Experimental results

According to lab measurements, SrTiO3 (298 K) has a formation enthalpy of -1670 kJ/mol. According to lab measurements, CaF2 (cubic) has a formation enthalpy of -1230 kJ/mol. According to lab measurements, ScCl3(H2O)6 (298 K) has a formation enthalpy of -2800 kJ/mol. According to lab measurements, GaI3 (298 K) has a formation enthalpy of -239 kJ/mol.